Mg2SiO4 (β, from room-temperature mean sound velocity, elastic) | experimental | Debye temperature 888 K
Au (elastic, 0 K) | experimental | Debye temperature 162 K
SiO2 (quartz, low-temperature limit) | experimental | Debye temperature 560 K
Nb3Sn (low-temperature limit, calorimetric) | experimental | Debye temperature 228 K
Fe2O3 (low-temperature limit, near 0 K, calorimetric) | experimental | Debye temperature 660 K
Al70Pd21Mn9 (icosahedral quasicrystal, Mackay-type, calorimetric) | experimental | Debye temperature 467 K
Pb (Debye fit where heat capacity is half the Dulong-Petit value, calorimetric) | experimental | Debye temperature 88 K
Ni (Fm-3m, fcc, 298 K) | experimental | Debye temperature 425 K
Sr | experimental | Debye temperature 147 K
Ti (effective value at T near half the Debye temperature, calorimetric) | experimental | Debye temperature 355 K
Fe2SiO4 (spinel, Debye fit to Cp, 350-700 K, calorimetric) | experimental | Debye temperature 781 K
U (elastic) | experimental | Debye temperature 248 K